Measured properties

Experiment gives SiC (P63mc, (0001) face, 6H, n-type, Si-face, with Er, 298 K) a Schottky barrier for electrons of 1.2 eV. Experiment gives Si (n-type Si; C54 phase TiSi2, with TiSi2) a Schottky barrier for electrons of 0.6 eV. Experiments find that SiC (P63mc, (0001) face, 4H, n-type, annealed 500 C 30 min, with TiW) has a Schottky barrier for electrons of 1.19 eV. Experiment gives SiC (P63mc, 4H, n-type, unannealed contact, with Mo) a Schottky barrier for electrons of 1.04 eV. Experiments find that Si (n-type, etched surface, with Ni) has a Schottky barrier for electrons of 0.67 eV. Experiment gives Si (n-type; average where reported values spread, with Pb, 300 K) a Schottky barrier for electrons of 0.79 eV. Experiment gives ZnS (n-type, highest reported value, with Mg, 300 K) a Schottky barrier for electrons of 0.82 eV. Experiments find that Ge ((100) face, extrapolated to 0 K, n-type, annealed at 753 K for 1 h, with Ti) has a Schottky barrier for electrons of 0.6 eV. Experiment gives GaAs (after 200-300 C anneal, interdiffused, with Au) a Schottky barrier for electrons of 0.7 eV. Experiments find that SiC (P63mc, 4H, n-type, after 500 C anneal, with Ti0.58W0.42) has a Schottky barrier for electrons of 1.18 eV. Experiments find that GaAs (with Ti) has a Schottky barrier for electrons of 0.73 eV. Experiment gives GaAs ((100) face, n-type, clean surface, with Au) a Schottky barrier for electrons of 0.88 eV. Experiment gives GaAs (approximate, Au-LaB6 contact, with LaB6) a Schottky barrier for electrons of 0.9 eV. Experiment gives CdS (n-type, chemically prepared surface, with Pd, 300 K) a Schottky barrier for electrons of 0.62 eV. Experiment gives Si (n-type Si, thermally evaporated contact, with ErSi2) a Schottky barrier for electrons of 0.39 eV. Experiment gives SiC (P63mc, 4H, typical value, thermionic emission analysis, with Ni2Si, 298 K) a Schottky barrier for electrons of 1.6 eV. Experiments find that CdTe (vacuum-cleaved surface, with Ag, 298 K) has a Schottky barrier for electrons of 0.66 eV. Experiments find that SiO2 (amorphous, film, metal Fermi level to oxide conduction band edge, with Cu) has a Schottky barrier for electrons of 3.8 eV. Experiments find that Si (n-type, with HfSi2) has a Schottky barrier for electrons of 0.55 eV. Experiment gives Ge ((100) face, n-type, sputtered Pt, ideality factor 1.08, with Pt) a Schottky barrier for electrons of 0.57 eV. Experiments find that ZnO ((11-20) face, as-grown surface, with Ag) has a Schottky barrier for electrons of 0.89 eV. Experiments find that Si (n-type, approximate, with PtSi) has a Schottky barrier for electrons of 0.9 eV. Experiment gives SiC (6H, n-type, C face, with Ag, 300 K) a Schottky barrier for electrons of 1.1 eV. Experiment gives GaAs (before heat treatment, with Al, 298 K) a Schottky barrier for electrons of 0.8 eV. Experiment gives Al2O3 (film, evaporated oxide, counterelectrode interface, with Al, 298 K) a Schottky barrier for electrons of 1.92 eV. Experiments find that CdS (vacuum-cleaved surface, with Au, 298 K) has a Schottky barrier for electrons of 0.8 eV. Experiment gives SiC ((1-100) face, 4H, n-type, not corrected for image-force lowering, with Pt) a Schottky barrier for electrons of 1.62 eV. Experiments find that SiC (epitaxial graphene contact, hexagonal SiC, with C) has a Schottky barrier for electrons of 0.36 eV. Experiment gives ZnO ((000-1) face, chemically treated surface, ideality factor 1.2, with Pt) a Schottky barrier for electrons of 0.72 eV. Experiment gives Si (n-type, with Al) a Schottky barrier for electrons of 0.65 eV. Experiments find that GaAs ((110) face, n-type, air-exposed cleaved surface, unannealed, with Cr, C-V) has a Schottky barrier for electrons of 0.79 eV. Experiment gives GaN (n-type, with Ni) a Schottky barrier for electrons of 1 eV.